[measured] Sr(Cu0.92Zn0.08)2O3 (approximate, Curie-Weiss fit 15-30 K): Curie-Weiss temperature = -2 K
[measured] MnTa2O6 (ceramic, Curie-Weiss fit 90-300 K): Curie-Weiss temperature = -22 K
[measured] Ti0.260Co0.242Ga0.498: Curie-Weiss temperature = 10 K
[measured] MnGeO3 (R-3, ilmenite): Curie-Weiss temperature = -245 K